Values from experiment

compound	Néel temperature (experimental) [K]
CsCoBr3 (P63/mmc)	28
BiFeO3 (perovskite)	653
UCd11 (Pm-3m, BaHg11 type)	5
SmFeAsO	137
FeGeO3 (C2/c, clinopyroxene, upper transition; second antiferromagnetic transition at 14 K)	51
RbMnF3 (Pm-3m, cubic perovskite)	83
Nd (double-hexagonal close-packed, hexagonal sites; cubic sites order at 8 K)	19
PrCo2B2C (approximate)	10
GdBa2Cu3O7 (rare-earth sublattice ordering, for Gd)	2.2
Co0.75Cu0.25Rh2S4	295
UNiAl	19
NiO (film, 3 monolayer film on Ag, below bulk)	390
NpB4 (polycrystal)	52
BiFeO3 (R3c, approximate, bulk)	640
DyS (Fm-3m, rocksalt)	36
EuTe (Fm-3m, rock salt, undoped, insulating)	9.6
Fe2O3 (α)	956
DyCrO3 (Cr sublattice, weakly ferromagnetic canted state below)	140
Cs3C60 (fcc, approximate)	2.2
EuCl2	1.1
NaV2O4 (calcium ferrite type)	140
Fe0.996S (NiAs type)	598
LaCu3Fe4O12	393
Ce(Pt0.95Pd0.05)6Al3 (polycrystal)	1.8
CuCl0.33Br0.67LaNb2O7 (P4/mmm)	25
GdCu2Si2 (I4/mmm, ThCr2Si2 type)	14
GdMnO3 (Pnma, orthorhombic perovskite, bulk, onset of incommensurate collinear-sinusoidal order of Mn spins)	43
SmFeO3 (Fe sublattice ordering)	675
Tm (powder)	53
MnCoSi (Pnma, TiNiSi type)	410
FeF2 (tetragonal)	79
Cr1.91Fe0.09Al	413